{"formula": "K2FeCl5(H2O) (Pnma, erythrosiderite, calculated from X-ray cell)", "source": "experimental", "density [g/cm³]": 2.364}
{"formula": "Pt0.899Ir0.101 (293 K)", "source": "experimental", "density [g/cm³]": 21.6}
{"formula": "CaF2 (fluorite, natural, 298 K)", "source": "experimental", "density [g/cm³]": 3.186}
{"formula": "Pt0.68Rh0.32 (composition converted from 20 wt% Rh)", "source": "experimental", "density [g/cm³]": 18.74}
{"formula": "LiNH2 (tetragonal)", "source": "experimental", "density [g/cm³]": 1.18}
{"formula": "Al2O3 (corundum, theoretical, from X-ray diffraction, 298 K)", "source": "experimental", "density [g/cm³]": 3.988}
{"formula": "SnS (Pnma, orthorhombic, 298 K)", "source": "experimental", "density [g/cm³]": 5.22}
{"formula": "Cu0.903Zn0.097 (specific gravity, 90 Cu 10 Zn, taken as weight percent, 298 K)", "source": "experimental", "density [g/cm³]": 8.8}
{"formula": "Sc (P63/mmc, alpha, hcp, 298 K)", "source": "experimental", "density [g/cm³]": 2.992}
{"formula": "Ru", "source": "experimental", "density [g/cm³]": 12.44}
{"formula": "B2O3 (amorphous, vitreous, well-annealed, 18-25 °C, 298 K)", "source": "experimental", "density [g/cm³]": 1.844}
{"formula": "Cu2ZnSiS4 (orthorhombic, calculated from X-ray cell)", "source": "experimental", "density [g/cm³]": 3.97}
{"formula": "Ru (specific gravity relative to water, 293 K)", "source": "experimental", "density [g/cm³]": 12.2}
{"formula": "GaN (hexagonal, point group 6mm)", "source": "experimental", "density [g/cm³]": 6.15}
{"formula": "SnI4(S8)2 (orthorhombic, X-ray density)", "source": "experimental", "density [g/cm³]": 2.916}
{"formula": "CsCaI3", "source": "experimental", "density [g/cm³]": 4.1}